Measured properties

compound, source, Vickers hardness [GPa]
MgAl2O4 (ceramic), lab-measured, 16
"Al87Ni10Nd3 (amorphous, microhardness, initial amorphous state before pulsed photon irradiation)", lab-measured, 3.7
Al, lab-measured, 0.15
"Ta (arc-melted ingot, as cast, 293 K)", lab-measured, 0.87
Cr3C2, lab-measured, 21
Ag (bulk reference value), lab-measured, 0.25
"Ti2AlC (polycrystal, 10 N load, 298 K)", lab-measured, 4.5
"Si5.8Al0.2O0.2N7.8 (ceramic, β-sialon, sintered with Y2O3 additive, about 98% dense, 298 K)", lab-measured, 18
"TiB2 (ceramic, 1 kg load, >97% dense)", lab-measured, 24
"SiO2 (quartz, 298 K)", lab-measured, 12
W, lab-measured, 4.3
"TiB2 (ceramic, hot-pressed at 1800 °C, 2 N peak load)", lab-measured, 32